Reported measurements

Measurements on InSb (F-43m, at 14000 nm, zincblende) yield a refractive index of 3.9.

By experiment, one obtains for Fe(UO2)2(AsO4)2(H2O)8 (at 589 nm, metakahlerite, in the basal plane) a refractive index of 1.6.